[measured] WSe2 (layered dichalcogenide, indirect): band gap = 1.2 eV
[measured] C (Fd-3m, film, diamond, CVD diamond coating): band gap = 5.48 eV
[measured] AlAs (F-43m, zincblende, indirect): band gap = 2.23 eV
[measured] AgF (Fm-3m, rocksalt, indirect): band gap = 2.8 eV
[measured] C (Fd-3m, diamond structure, indirect, 0 K): band gap = 5.5 eV
[measured] Si (amorphous, film, solar-cell layer, probably hydrogenated): band gap = 1.76 eV
[measured] GaSb (F-43m, sphalerite, 298 K): band gap = 0.68 eV
[measured] NiS2 (Pa-3, pyrite): band gap = 0.32 eV
[measured] MgF2 (film): band gap = 12.3 eV
[measured] Nb2O5 (approximate): band gap = 3.4 eV
[measured] Ta2O5 (film, approximate value, anodic oxide): band gap = 4.3 eV
[measured] Si (Fd-3m, diamond cubic, indirect, approximate): band gap = 1.1 eV
[measured] Cu3AsS4 (Pmn21, enargite, photoconductivity, 77 K): band gap = 1.48 eV
[measured] CdTe (F-43m, zincblende, direct, low temperature, transmission and reflectivity): band gap = 1.6 eV
[measured] HfS2 (indirect): band gap = 1.96 eV
[measured] GaN (P63mc, wurtzite, direct, 300 K): band gap = 3.44 eV
[measured] Ag2BaSiSe4 (tetragonal): band gap = 1.83 eV
[measured] Al2O3: band gap = 9.0 eV
[measured] SiO2 (approximate value): band gap = 10.0 eV
[measured] Sb2O3: band gap = 3.25 eV
[measured] SrTiO3 (perovskite): band gap = 3.3 eV
[measured] ZnTe (cubic, direct, 4.2 K): band gap = 2.39 eV
[measured] BaIn0.5Ta0.5O3: band gap = 3.0 eV
[measured] AlN (P63mc, wurtzite): band gap = 6.1 eV
[measured] CdS (0 K): band gap = 2.58 eV
[measured] Sc2S3: band gap = 2.78 eV
[measured] ZnI2: band gap = 4.75 eV
[measured] InSe (approximate): band gap = 1.2 eV
[measured] CdS (film, n-type, electrodeposited layers): band gap = 2.42 eV
[measured] ZnS (zincblende, direct, 300 K): band gap = 3.68 eV
[measured] PbSe (halite, 298 K): band gap = 0.28 eV
[measured] GaP (rounded value): band gap = 2.3 eV